Values from experiment

formula, source, formation enthalpy [kJ/mol]
NaF (298 K), lab-measured, -571